Measured properties

| formula | work function [eV], lab-measured |
|---|---|
| Re (P63/mmc, polycrystal, hcp, approximate) | 4.95 |
| Th (Richardson constant b) | 3.3952 |